Reported measurements

formula	formation enthalpy (measured) [kJ/mol]
Sr(NO2)2 (298 K)	-762.3
FeSO4(NH3) (298 K)	-1060.2
Nb5Si3 (298 K)	-451.87
NbCl2.67 (hexagonal)	-538